Task: give the experimental result for Li2SO4(H2O) (y-cut, thickness expander mode).
Answer: piezoelectric coefficient d22 16 pC/N

Task: give the experimental result for Ag3SbS3 (R3c, pyrargyrite).
Answer: piezoelectric coefficient d22 16 pC/N

Q: What piezoelectric coefficient d22 has been measured for LiNbO3 (trigonal (3m))?
A: 21 pC/N.

Task: give the experimental result for La2Ti2O7 (monoclinic layered perovskite, along b, 298 K).
Answer: piezoelectric coefficient d22 16 pC/N

Q: What piezoelectric coefficient d22 has been measured for Nd2Ti2O7 (layered perovskite, along b, 298 K)?
A: 6.5 pC/N.